Experimental results

Ca4Si2O7F2 (at 589 nm, cuspidine, middle principal value) | measured | refractive index 1.596